Laboratory data

| composition | refractive index, experimental |
|---|---|
| BPO4 (at 589 nm, in the basal plane) | 1.5947 |
| CuAl6(PO4)4(OH)8(H2O)4 (at 589 nm, turquoise, mean index) | 1.63 |
| Mg3(PO4)2 (P21/c, at 589 nm, farringtonite, greatest principal value) | 1.559 |
| Tl2Mn(SO4)2(H2O)6 (at 656.3 nm, greatest principal value) | 1.6047 |